Measured properties

[lab-measured] LiF (cubic, 298 K): elastic constant C44 = 63.5 GPa
[lab-measured] Mg2SiO4 (forsterite, 298 K): elastic constant C44 = 65.15 GPa
[lab-measured] CaF2 (fluorite, 298 K): elastic constant C44 = 33.8 GPa
[lab-measured] Ge (298 K): elastic constant C44 = 67.3 GPa
[lab-measured] AuCd (bcc, ordered): elastic constant C44 = 43.9 GPa
[lab-measured] Cs (280 K): elastic constant C44 = 1.44 GPa
[lab-measured] Hg5In2Te8 (F-43m, 77 K): elastic constant C44 = 20.8 GPa
[lab-measured] Fe72.5Ga27.5 (Im-3m, A2): elastic constant C44 = 101 GPa
[lab-measured] LiI (Fm-3m, rocksalt, room-temperature data, 298 K): elastic constant C44 = 14 GPa
[lab-measured] SrMoO4 (tetragonal, 298 K): elastic constant C44 = 34.9 GPa
[lab-measured] CdTe (cubic, 298 K): elastic constant C44 = 19.94 GPa
[lab-measured] GaSb (F-43m, zincblende): elastic constant C44 = 43.3 GPa
[lab-measured] Ti (P63/mmc, hcp, 573 K): elastic constant C44 = 41.4 GPa
[lab-measured] Pb5(SiO4)(VO4)2 (hexagonal, 293 K): elastic constant C44 = 21 GPa
[lab-measured] Ge (adiabatic, 298 K): elastic constant C44 = 66.7 GPa
[lab-measured] Mg (hexagonal, isothermal, 293 K): elastic constant C44 = 16.6 GPa
[lab-measured] LiBr (Fm-3m, rock salt): elastic constant C44 = 19.1 GPa
[lab-measured] Ti (P63/mmc, α (hcp), 298 K): elastic constant C44 = 46.5 GPa
[lab-measured] Mg (P63/mmc, hcp, 240 K): elastic constant C44 = 16.97 GPa
[lab-measured] NH4H2PO4: elastic constant C44 = 8.67 GPa
[lab-measured] Fe (300 K): elastic constant C44 = 117.83 GPa
[lab-measured] LiF (Fm-3m, B1, adiabatic, 298 K): elastic constant C44 = 63.7 GPa
[lab-measured] Ca5(PO4)3F (P63/m, fluorapatite): elastic constant C44 = 41.5 GPa
[lab-measured] NbC (Fm-3m, rock salt): elastic constant C44 = 150 GPa
[lab-measured] Na0.396K0.005Mg0.537Ca0.550Fe0.072Cr0.022Ti0.007Mn0.001Al0.433Si1.971O6 (omphacite, hydrous, ~710 ppm water, 298 K): elastic constant C44 = 75.7 GPa
[lab-measured] CdTe (cubic): elastic constant C44 = 20.4 GPa
[lab-measured] GaSb (302 K): elastic constant C44 = 42.8 GPa
[lab-measured] Hg (trigonal, solid mercury): elastic constant C44 = 12.9 GPa
[lab-measured] Mg0.75Fe0.36Al1.90O4 (spinel (pleonaste)): elastic constant C44 = 143.5 GPa
[lab-measured] NaBr (Fm-3m, rock-salt, 293 K): elastic constant C44 = 9.7 GPa
[lab-measured] ZnO (hexagonal, constant electric field): elastic constant C44 = 42.5 GPa
[lab-measured] Cd (P63/mmc, hcp (Mg type)): elastic constant C44 = 19 GPa